Experimental results

composition & method & static permittivity \\
\hline
KH2AsO4 (small-signal, along a, 298 K) & experiment & 62 \\
BaTiO3 (tetragonal, constant stress, engineered domains, domain size 60 um, along [111], 298 K) & experiment & 1959 \\
Cu2O (at 100 Hz to 100 kHz) & experiment & 7.5 \\
SrTiO3 (100 Hz to 100 kHz, 298 K) & experiment & 306 \\
GaAs (cubic (-43m)) & experiment & 12.5 \\
ZnMnW2O8 (ceramic, microwave frequency) & experiment & 13.7 \\
GaAs (cubic, at 1 MHz, 298 K) & experiment & 12.9 \\
Al2O3 (ceramic, 99% alumina, at 10 GHz) & experiment & 9.1 \\
Ga2O3 (approximate value) & experiment & 10.2 \\
Ta2O5 (film, anodic oxide) & experiment & 27 \\
SrTiO3 (film, highest value, pulsed laser deposited on TiN/Si) & experiment & 270 \\
S (at 0.1 to 1 MHz, along b, 296 K) & experiment & 3.95 \\